compound & method & unit cell \\
\hline
MgBr2 (hexagonal) & experiment & a = 3.822 Å, c = 6.269 Å \\
GdBC (YBC type) & experiment & a = 3.456 Å, b = 13.796 Å, c = 3.697 Å \\
CaB6 (Pm-3m, CaB6 type) & experiment & a = 4.144 Å \\
GeSn0.5Pb1.5Se4 (cubic) & experiment & a = 14.58 Å \\
Bi2Sr2Sm1.64Ce0.36Cu2O10 (P4/nmm) & experiment & a = 3.863 Å, c = 17.9 Å \\
Yb5Ga2Sb6 (orthorhombic) & experiment & a = 7.284 Å \\
Mg2Al2SiO5(OH)4 (P63, amesite (2 layer)) & experiment & a = 5.31 Å, c = 14.04 Å \\
V40Ti30Cr30 (Im-3m, bcc) & experiment & a = 3.051 Å \\
Al3Cu2 (P-3m1, τ3) & experiment & a = 4.106 Å, c = 5.094 Å \\
Ga (orthorhombic A11, 298 K) & experiment & b = 4.52 Å, c = 7.66 Å \\
CuEr3SiS7 (hexagonal) & experiment & c = 5.652 Å \\
K0.97Al2.85Si3.12O10(OH)2 (powder, 1M mica, synthetic, from 060 spacing, partially ordered, 293 K) & experiment & b = 8.976 Å \\